composition	Young's modulus (experimental) [GPa]
Mo (Im-3m, bcc)	329.5
CdTe (polycrystal, 298 K)	38
Zr (P63/mmc, α)	94.14
Fe (Im-3m, bcc, ingot iron, along [111], 298 K)	283
Ba (bcc)	12.4
Al (polycrystal, annealed, 73 K)	76
Be2C	314.4
B (whisker, along fibre axis)	441
Ho (polycrystal, 298 K)	65
Au (polycrystal, wrought, 99.99 wt% pure)	79.9
SiC (whiskers)	470
BN (ceramic, hexagonal, hot-pressed, parallel to pressing direction, 973 K)	10.3
Cr0.32Zr0.16N0.52 (film, sputtered film)	269.3
SiC (ceramic, pressureless sintered, 298 K)	303
Mn46.6Cu53.4 (polycrystal, 293 K)	112
MoS2 (exfoliated bilayer, from 2D modulus, lowered by defects or interlayer sliding, in the basal plane)	200